Experiments find that O2 (solid) has a Néel temperature of 23.9 K.
Experiment gives Dy (P63/mmc, hcp, to helical state) a Néel temperature of 179 K.
Experiment gives EuCo2P2 (I4/mmm, ThCr2Si2 type) a Néel temperature of 66.5 K.
Experiments find that MnSe (fcc) has a Néel temperature of 160 K.
Experiment gives HoCrO3 (orthorhombic perovskite) a Néel temperature of 140 K.
Experiment gives URh2Si2 (I4/mmm, ThCr2Si2 type) a Néel temperature of 137 K.
Experiments find that Mn2Pd3 has a Néel temperature of 643 K.
Experiment gives Dy (helimagnetic to paramagnetic transition) a Néel temperature of 178 K.